Measured properties

Experiments find that NaCl (halite) has a melting point of 1080 K.
Experiment gives FeO a melting point of 1640 K.
Experiment gives Be (P63/mmc, hcp) a melting point of 1560 K.
Experiment gives MgO a melting point of 3070 K.
Experiment gives Lu (hexagonal) a melting point of 1940 K.
Experiments find that Pb2Te3O8 has a melting point of 868 K.
Experiment gives AgI (I) a melting point of 831 K.
Experiments find that Na2CO3 (hexagonal) has a melting point of 1130 K.
Experiments find that Cd0.55Mn0.45Te (zincblende) has a melting point of 1340 K.
Experiment gives AgCN a melting point of 619 K.
Experiments find that SnSe (orthorhombic) has a melting point of 1130 K.
Experiments find that OsO4 has a melting point of 313 K.